ZrO2 (ceramic, 96.9% dense, sintered at 1300 C, some carbon contamination, 40 mN load) was studied experimentally, and its nanoindentation hardness equals 13.76 GPa.
Si ((001) face, wafer, linear fit extrapolated to zero depth) was studied experimentally, and its nanoindentation hardness equals 15.3 GPa.
SiO2 (amorphous, film, LTO deposited oxide on Si, 298 K) was studied experimentally, and its nanoindentation hardness equals 10 GPa.
SiO2 (amorphous, fused quartz, Berkovich tip, 1000 uN load) was studied experimentally, and its nanoindentation hardness equals 9.1 GPa.
Fe3O4 ((100) face, magnetite) was studied experimentally, and its nanoindentation hardness equals 10.2 GPa.
As measured, Al2O3 (film, crystalline film, approximate literature value) is found to have a nanoindentation hardness of 20 GPa.
As measured, SiC (film, nanocrystalline film deposited at 700 C on Mo, about 95% dense, peak of depth curve) is found to have a nanoindentation hardness of 37.3 GPa.